Reported measurements

[measured] AlN (P63mc, film, wurtzite, homoepilayer, nearly stress free; free-exciton peak plus exciton binding energy, photoluminescence, 300 K): band gap = 6.0 eV
[measured] InAs (F-43m, zincblende, direct): band gap = 0.3 eV